Reported measurements

composition	saturation magnetisation (measured) [T]
Co (296 K)	1.722
Y3Ga0.9In0.15Fe3.95O12 (Ia-3d, garnet, 293 K)	0.046